Laboratory data

## Mn4Sn (approximate, saturation at low temperature, field sign negative, for Sn)
Measured results
hyperfine field: 45 kOe

## Fe79P16B5 (amorphous, average over field distribution, for Fe, 300 K)
Measured results
hyperfine field: 249 kOe

## EuTe (approximate, single field assigned to broad line, for Te, 4.2 K)
Measured results
hyperfine field: 73 kOe

## Rh2MnGe (Fm-3m, L2_1 Heusler, dilute Cd impurity, for Cd, 0 K)
Measured results
hyperfine field: 198 kOe

## Ni (at dilute implanted 175Lu impurity in the host, for Lu, 300 K)
Measured results
hyperfine field: 122 kOe

## La0.6Sr0.4FeO3 (R-3c, rhombohedral, Fe3+ sextet 1, O2-quenched, for Fe, 130 K)
Measured results
hyperfine field: 525 kOe

## NdFeO3 (distorted perovskite, extrapolated to 0 K, for Fe, 0 K)
Measured results
hyperfine field: 557 kOe

## Fe2O3 (γ, first of two sites, for Fe, 298 K)
Measured results
hyperfine field: 488 kOe

## Eu0.08Yb0.92 (saturation value, for Eu)
Measured results
hyperfine field: 160 kOe

## InMnNi2 (at 119Sn probe, for Sn, 77 K)
Measured results
hyperfine field: 109 kOe

## CoF2 (near 0 K, for Co, 0 K)
Measured results
hyperfine field: 180 kOe